Measured properties

## GaAs
Measured results
zone-centre LO phonon: 36 meV

## Si (n-type, doped)
Measured results
zone-centre LO phonon: 64 meV

## InP (from replica of bound-exciton line)
Measured results
zone-centre LO phonon: 44 meV

## GaAs
Measured results
zone-centre LO phonon: 36 meV

## PbS (Fm-3m, rock-salt, 4 K)
Measured results
zone-centre LO phonon: 25 meV